Measurements on Ag (Fm-3m, fcc, 293 K) yield a density of 10500 kg/m³.

By experiment, one obtains for Fe (Im-3m, bcc, solid at the melting point, 1809 K) a density of 7265 kg/m³.

Measurements on AlN (P63mc, wurtzite, 300 K) yield a density of 3230 kg/m³.

Measurements on Pb (approximate) yield a density of 11320 kg/m³.

By experiment, one obtains for Al2O3 (ceramic, 99.5% alumina) a density of 3960 kg/m³.

Measurements on Zr0.65Y0.6Pr0.1O2.35 (Fm-3m, cubic fluorite) yield a density of 5422 kg/m³.

Measurements on Sr (298 K) yield a density of 2583 kg/m³.

Measurements on Rh (293 K) yield a density of 12410 kg/m³.